Experimental results

formula, source, Vickers hardness [kgf/mm²]
"Mg (polycrystal, microhardness, 98.5% purity, microwave sintered and extruded at 350 C)", measured, 40
Mo0.978Ta0.022 (77 K), measured, 418
"TiN (film, cubic, HV 0.005, 3.1 um PACVD coating on WC-Co)", measured, 2184
"ZrO2 (ceramic, commercial gauge block ceramic)", measured, 1350